Task: give the experimental result for Cu2ZnSnS4 (incongruent, peritectic).
Answer: melting point 1253 K